Reported measurements

[measured] V0.75Al0.25 (bcc, 298 K): unit cell = a = 3.05 Å
[measured] Al8Mg3FeSi6 (hexagonal): unit cell = a = 6.62 Å, c = 7.92 Å
[measured] (La0.925Ba0.075)2CuO4 (orthorhombic): unit cell = c = 13.26 Å
[measured] CeFe10SiC0.5 (I41/amd, BaCd11 type): unit cell = a = 10.05 Å, c = 6.53 Å
[measured] Gd13Zn58 (Gd13Zn58 type (hP142)): unit cell = a = 14.35 Å, c = 14.21 Å
[measured] NSSb2F11 (121.5 K): unit cell = a = 8.19 Å, b = 11.76 Å, c = 9.94 Å
[measured] Te (selenium type (hexagonal)): unit cell = a = 4.45 Å, c = 5.91 Å
[measured] Tl (Im-3m, bcc, above 230 °C): unit cell = a = 3.87 Å
[measured] VBr2 (P-3m1, CdI2 type, 298 K): unit cell = a = 3.78 Å, c = 6.23 Å
[measured] Al2O3 (χ, hexagonal): unit cell = a = 5.56 Å
[measured] RbIO4 (I41/a, H0_4 type): unit cell = a = 5.88 Å, c = 12.97 Å
[measured] Al2Si4N6O2 (β): unit cell = c = 2.96 Å
[measured] Cu2SiTe3 (cubic or tetragonal, structure uncertain): unit cell = a = 5.93 Å
[measured] Fe0.952Mn0.048Sb2 (powder, marcasite, 298 K): unit cell = a = 5.84 Å, b = 6.55 Å, c = 3.21 Å
[measured] Bi2Mo2O9 (β, monoclinic cell): unit cell = a = 11.95 Å, b = 10.79 Å, c = 11.88 Å
[measured] Mn2GeO4 (α, olivine type): unit cell = c = 6.26 Å
[measured] CuAgSe (Fm-3m, powder, alpha, fcc superionic high-temperature phase, 523 K): unit cell = a = 6.11 Å
[measured] CuNa2(SO4)2(H2O)2 (kröhnkite): unit cell = a = 5.78 Å, b = 12.58 Å, c = 5.48 Å
[measured] La2Be2O5 (monoclinic): unit cell = a = 7.54 Å, b = 7.35 Å, c = 7.44 Å
[measured] Fe9S10 (pyrrhotite-5C, hexagonal): unit cell = a = 6.89 Å, c = 28.67 Å
[measured] ThB6 (Pm-3m, CaB6 type): unit cell = a = 4.11 Å
[measured] SmCl3(H2O)6 (298 K): unit cell = c = 7.96 Å
[measured] LaCO3F (powder, bastnäsite, 573 K): unit cell = a = 7.22 Å, c = 9.86 Å
[measured] FeF2 (tP6): unit cell = a = 4.7 Å